Laboratory data

[experimental] Fe2Al9Si4O22(OH)2 (staurolite, 298 K): monoclinic angle β = 90 °
[experimental] CaFeSi2O6 (pyroxene, synthetic): monoclinic angle β = 105 °
[experimental] Ni2InP (monoclinic): monoclinic angle β = 95 °
[experimental] FeSO4(H2O)7 (melanterite, monoclinic): monoclinic angle β = 106 °
[experimental] RuPS (arsenopyrite type, 298 K): monoclinic angle β = 111 °
[experimental] Fe1.08Zn0.47Mg0.20Mn0.25(SO4)2(OH)(H2O)7 (botryogen): monoclinic angle β = 100 °
[experimental] Ca2Zn(AsO4)2(H2O)2 (zincroselite): monoclinic angle β = 108 °
[experimental] CoO (monoclinic): monoclinic angle β = 126 °
[experimental] Cs2(UO2)4(SeO3)5(H2O)2 (P21/n setting): monoclinic angle β = 90 °
[experimental] PbTe5O11 (monoclinic): monoclinic angle β = 98 °
[experimental] Ni50Mn25Ga21.2Cu3.8 (polycrystal, 7M martensite, ingot, nominal composition, 298 K): monoclinic angle β = 92 °
[experimental] Ca2SiO4 (powder, β (larnite), 298 K): monoclinic angle β = 95 °